{"formula": "YBa2Cu3O7 (film, detector film on sapphire)", "source": "measured", "superconducting temperature [K]": 87}